Reported measurements

By experiment, one obtains for CoFe2O4 (0 K) a saturation magnetisation of 0.6 T.

By experiment, one obtains for Fe3O4 (magnetite, 273 K) a saturation magnetisation of 0.56 T.